{"formula": "Be (fiber)", "source": "measured", "density [g/cm³]": 1.86}
{"formula": "PdCl2 (rhombic)", "source": "measured", "density [g/cm³]": 4}